When Ge (double donor, second ionization, for Te) is measured, the defect level below the conduction band is 0.3 eV.
Researchers measured Ge (substitutional, double acceptor, for Ni) and found that its defect level below the conduction band is 0.3 eV.
When SrTiO3 (donor, in-gap state maximum, approximate, shallower of two levels, reduced crystal, for O vacancy) is measured, the defect level below the conduction band is 0.31 eV.
When GaN (carbon interstitial related, n-type GaN, for C) is measured, the defect level below the conduction band is 1.2 eV.
When Si (acceptor, for Fe-B pair) is measured, the defect level below the conduction band is 0.27 eV.
Researchers measured Si (n-type, proton-irradiated, for P-vacancy pair) and found that its defect level below the conduction band is 0.43 eV.
When GaAs (donor, Ga site, approximate, for Si) is measured, the defect level below the conduction band is 0.006 eV.
When Si (donor, CH complex (E3, E90), approximate value, for carbon-hydrogen complex) is measured, the defect level below the conduction band is 0.16 eV.